Sb₂Os
Bandgap: 0.2 eV

OsP₂
Bandgap: 1.2 eV